Experiment gives Pd (polycrystal, coarse-grained, 298 K) a Young's modulus of 132 GPa.

Experiment gives Fe2B a Young's modulus of 290 GPa.

Experiment gives Al2O3 (ceramic, hot pressed) a Young's modulus of 390 GPa.

Experiment gives K (bcc) a Young's modulus of 3.175 GPa.